Measured properties

[measured] Cs4Ge4(NH3)9: unit cell = a = 11.29 Å, b = 11.64 Å, c = 17.24 Å
[measured] SiO2 (P3121, α-quartz): unit cell = a = 4.91 Å, c = 5.41 Å
[measured] Ba3ZnTa2O9 (ceramic, perovskite, sintered 1650 C, 2 h): unit cell = c = 7.09 Å
[measured] Co2SiO4 (olivine, 298 K): unit cell = a = 4.78 Å, b = 10.3 Å, c = 6 Å
[measured] UB2 (P6/mmm, C32, U-rich): unit cell = a = 3.13 Å, c = 3.99 Å
[measured] Cu (fcc): unit cell = a = 3.61 Å
[measured] TiO2 (I41/amd, anatase, 298 K): unit cell = a = 3.79 Å
[measured] Tl2WO4 (hexagonal): unit cell = a = 6.29 Å, c = 8.11 Å
[measured] Nb3Sn (Pm-3n, Cr3Si type, 75 at.% Nb, Nb-poor end of range): unit cell = a = 5.29 Å
[measured] Li2CrF6 (Na2SnF6 type): unit cell = a = 4.59 Å, b = 4.58 Å, c = 9.99 Å
[measured] (NH4)2Fe(H2O)6(SO4)2 (mohrite): unit cell = a = 9.17 Å, b = 12.42 Å, c = 6.3 Å
[measured] RhCr3 (Pm-3n, A15, annealed at 1200 C): unit cell = a = 4.66 Å
[measured] NaZr2P3O12 (R-3c, rhombohedral NASICON): unit cell = a = 8.81 Å, c = 22.75 Å
[measured] Sr(NO3)2 (G2_1): unit cell = a = 7.83 Å
[measured] Zn0.98Mn0.02O (P63mc, powder, wurtzite, 300 K): unit cell = a = 3.25 Å, c = 5.21 Å
[measured] Ba2Li3(PO3)7: unit cell = a = 18.01 Å, b = 8.54 Å, c = 11.58 Å